Experiment gives Cs2NaCrF6 (R-3m, 12L elpasolite, Cs2NaCrF6 type) a unit cell of a = 6.231 Å, c = 30.24 Å. Experiment gives SmCrO3 (GdFeO3 type) a unit cell of a = 5.372 Å, b = 5.502 Å, c = 7.65 Å.